Laboratory data

formula	superconducting temperature (measured) [K]
Tl2Ca2Ba2Cu3O10 (powder, aligned powder, prepared at 850 C in 1 atm O2)	121.2
Nb3Al	17.5
TiO1.24 (Fm-3m, NaCl type, nominal composition, annealed at 60 kbar and 1300 C)	2
Tl2Ba2CuO6 (tetragonal 2201)	90
Ti0.694Zr0.306 (P63/mmc, α (equilibrium hcp), annealed)	1.15
La1.75Sr0.25CuO4 (ceramic, approximate value, sintered sample)	17
Pd0.05Ru0.05Zr0.9 (approximate)	9
AuNb3 (Im-3m, A2)	1.2
TiN	4.86
Mo0.15V0.85	2.28
V76Au24 (Pm-3n, A15)	3
TlBa2Ca2Cu3O9 (approximate)	110
Sn (film, depends on film formation temperature)	4.1
PdSi (Pnma, MnP type, oP8)	0.9
Nb0.139Mo0.323Ru0.347Rh0.091Pd0.100 (P63/mmc, hcp)	6.19
HgBa2Ca3Cu4O10 (Hg-1234, onset, annealed in nitrogen at 300 C, underdoped)	95